Reported measurements

| compound | formation enthalpy [kJ/mol], measured |
|---|---|
| NbBr5 (monoclinic, 298 K) | -556 |
| Na3As (298.15 K) | -205.02 |
| CaF2 (298 K) | -1228.1 |
| GeO (298 K) | -255.4 |